## La2CaCu2O6 (equatorial Cu-O, for Cu-O)
Lab-measured results
bond length: 1.918 Å

## KGe (cP64, for Ge-Ge)
Lab-measured results
bond length: 2.56 Å

## Ca(OH)2 (CdI2 type, for Ca-O)
Lab-measured results
bond length: 2.36 Å

## Rb2MoO4 (Pnma, annealed, for Mo-O)
Lab-measured results
bond length: 1.75 Å

## Cr2F5 (C2/c, shortest bond in Cr(III) octahedra, for Cr-F)
Lab-measured results
bond length: 1.877 Å

## C60 (Pa-3, primitive cubic, orientationally ordered, 6/6 bond within molecule, for C-C, 5 K)
Lab-measured results
bond length: 1.391 Å

## AgCNO (R-3, trigonal, for C-N)
Lab-measured results
bond length: 1.12 Å

## NdBa2Cu3O6.85 (Pmmm, orthorhombic, Cu(1)-O(4), along chain, O site partially occupied, for Cu-O)
Lab-measured results
bond length: 1.957 Å